Measured properties

compound	thermal conductivity (lab-measured) [W/(m K)]
SiC (P63mc, 6H, semi-insulating)	370
SiO2 (quartz, along a, 311 K)	5.86
Sr0.95La0.05TiO3 (perovskite, approximate value, n-type, 300 K)	12
Pb (473 K)	31.6
SiC (CVD)	250
Cd (P63/mmc, hcp, 293 K)	91.7
Ni0.78Cr0.22 (approximate; composition converted from weight percent, 373 K)	14
Ca (Fm-3m, fcc, 300 K)	170
Al2O3 (R-3c, corundum (α), along 60 deg to c, 273 K)	46
Sm0.1Co4Sb12 (1.3e+20 carriers per cm³, filled skutterudite, nominal filling, 2.6% void occupancy found)	4.84
SiC (4H, semi-insulating, in the basal plane, 300 K)	415
CaF2 (along [100], 150 K)	22
Nb2Al	11.8
Sn (tetragonal (white tin))	63
Al2O3 (ceramic, 99.8% alumina, sintered, not fully dense, 673 K)	10.5
Fe2SiO4 (fayalite, average of literature measurements, mostly 20-35 C, 298 K)	3.5
Re (hcp, in the basal plane, 1600 K)	63
Fe (273 K)	82
TiO2 (ceramic, 673 K)	3.8
CdGeAs2	4.18
InP (undoped, 298 K)	80
Cu (298 K)	388
Cu (RRR=300, 300 K)	397.9
SiC (sample density 3100 kg/m3, 300 K)	120